When Fe (bcc, for C) is measured, the activation energy of diffusion is 0.90631 eV.

When SiO2 (amorphous, film, wet oxide, implanted B, for B, 1323 to 1473 K) is measured, the activation energy of diffusion is 5.75 eV.

When Si (for As) is measured, the activation energy of diffusion is 4.14 eV.

Researchers measured InP (vacancy-related diffusion, for P) and found that its activation energy of diffusion is 5.6 eV.

When Sn (dilute solution, for In, 453 to 494 K) is measured, the activation energy of diffusion is 1.11 eV.

Researchers measured Si (neutral vacancy component, for As) and found that its activation energy of diffusion is 3.58 eV.

Researchers measured CdSe (saturated Se pressure, for Se, 973 to 1273 K) and found that its activation energy of diffusion is 1.55 eV.

Researchers measured Fe (α, activation enthalpy of Snoek relaxation, for C) and found that its activation energy of diffusion is 0.87 eV.